Experimental results

Researchers measured MgSiO3 (protoenstatite, 298 K) and found that its elastic constant C44 is 81 GPa.

Researchers measured LiTaO3 (constant field, 298 K) and found that its elastic constant C44 is 94 GPa.

When Hf (73 K) is measured, the elastic constant C44 is 59.5 GPa.

Researchers measured Cr2O3 (R-3c, 298 K) and found that its elastic constant C44 is 159 GPa.

When TiN (cubic) is measured, the elastic constant C44 is 163 GPa.

When V (298 K) is measured, the elastic constant C44 is 43.15 GPa.

When GaAs (300 K) is measured, the elastic constant C44 is 59.8 GPa.

Researchers measured Mg3Al2Si3O12 (Ia-3d, pyrope, garnet, 298 K) and found that its elastic constant C44 is 91.6 GPa.

When Ca3Rh4Sn13 (ternary stannide, 200 K) is measured, the elastic constant C44 is 18.6 GPa.

When SiO2 (quartz, 298 K) is measured, the elastic constant C44 is 57.93 GPa.

When SnTe (Fm-3m, 298 K) is measured, the elastic constant C44 is 11.72 GPa.

When SmS (Fm-3m, cubic) is measured, the elastic constant C44 is 25 GPa.